Laboratory data

[lab-measured] Ni (119Sn probe in Ni host, for Sn, 100 K): hyperfine field = 1.9 T
[lab-measured] Fe (dilute impurity in iron host, for Rb): hyperfine field = 5.4 T
[lab-measured] BaFe12O19 (ceramic, M-type hexaferrite, 2a octahedral site, for Fe): hyperfine field = 51 T
[lab-measured] YCo12B6 (18h site, h3 subspectrum, 0.5 wt% 57Fe, low temperature, for Fe): hyperfine field = 17 T
[lab-measured] Mg0.065Mn1.134Fe1.801O4 (powder, for Fe): hyperfine field = 37 T
[lab-measured] Y1.5Gd1.5Fe5O12 (Ia-3d, powder, garnet, tetrahedral (d) site, for Fe, 298 K): hyperfine field = 40 T
[lab-measured] Tb3Fe26Cr3 (polycrystal, site group 4 (Fe1, Fe11), for Fe, 4.2 K): hyperfine field = 22 T
[lab-measured] Gd2Fe14C (16k1 site, for Fe, 4.2 K): hyperfine field = 32 T
[lab-measured] Fe2TiO5 (pseudobrookite, for Fe, 4.2 K): hyperfine field = 45 T
[lab-measured] Fe2O3 (powder, hematite, ball-milled 12 h, in mixture with GdFeO3, for Fe, 85 K): hyperfine field = 53 T
[lab-measured] Fe3O4 (Fd-3m, spinel, A site (tetrahedral), for Fe, 300 K): hyperfine field = 50 T
[lab-measured] YFe2 (for Fe, 4.2 K): hyperfine field = 21 T